In the laboratory, Rb8Cd4(Se2)2(PSe4)4 (tetragonal) shows a unit cell of a = 17.564 Å, c = 7.275 Å. In the laboratory, NiBr2 (R-3m, CdCl2 type, 298 K) shows a unit cell of a = 3.71 Å, c = 18.3 Å. In the laboratory, Co0.476Pt0.524 (fcc, disordered) shows a unit cell of a = 3.782 Å. According to lab measurements, ErFe10Cr2 (I4/mmm, ThMn12 type) has a unit cell of a = 8.432 Å, c = 4.749 Å. According to lab measurements, LaB3O6 has a unit cell of a = 7.956 Å, b = 8.161 Å, c = 6.499 Å. According to lab measurements, Ca (Fm-3m, α (fcc), electrolytic) has a unit cell of a = 5.582 Å. According to lab measurements, TlEuS2 (monoclinic, unique axis c) has a unit cell of a = 7.16 Å, b = 15.86 Å, c = 4.12 Å. According to lab measurements, Tl2PbFe(NO2)6 (J2_1 or related cubic structure) has a unit cell of a = 10.41 Å. According to lab measurements, CsH2PO4 (III (paraelectric, monoclinic), B21/m pseudo-orthorhombic cell, Z=4, 298 K) has a unit cell of a = 4.872 Å, b = 6.369 Å, c = 15.05 Å. In the laboratory, YbIr1.1Sn3.6 (cubic, approximate composition) shows a unit cell of a = 13.751 Å. According to lab measurements, DyNiC2 (CeNiC2 type) has a unit cell of a = 3.571 Å, b = 4.508 Å, c = 6.041 Å. According to lab measurements, Cu0.5Fe1.5SnS4 (cubic) has a unit cell of a = 10.33 Å. In the laboratory, H2O (P63/mmc, ice Ih, 265 K) shows a unit cell of a = 4.521 Å, c = 7.362 Å. According to lab measurements, Ca2Yb3(SiO4)2(PO4)O (apatite) has a unit cell of a = 9.19 Å, c = 6.72 Å. In the laboratory, Lu1.65Ni21B6 (Fm-3m, 298 K) shows a unit cell of a = 10.627 Å. In the laboratory, LiTmO2 (I41/amd, powder, tetragonal) shows a unit cell of a = 4.4 Å, c = 10.1 Å. In the laboratory, YbBa2Cu3O7 (average of several reports) shows a unit cell of a = 3.833 Å, b = 3.882 Å, c = 11.571 Å. In the laboratory, Cr (α, bcc) shows a unit cell of a = 2.88 Å. According to lab measurements, KCl (fcc) has a unit cell of a = 6.3 Å. According to lab measurements, Gd2S3 (α) has a unit cell of a = 7.339 Å. According to lab measurements, HoAl3 (Pm-3m, Cu3Au type) has a unit cell of a = 4.248 Å. In the laboratory, N (β, hP4, above 35.6 K) shows a unit cell of a = 4.046 Å, c = 6.629 Å. According to lab measurements, Mn2(SeO3)3(H2O)3 has a unit cell of a = 7.751 Å, b = 10.33 Å, c = 13.429 Å. In the laboratory, BiFeO3 (R3c, ceramic, phase in multiphase sample milled 5 h and sintered at 850 °C) shows a unit cell of a = 5.582 Å, c = 13.875 Å.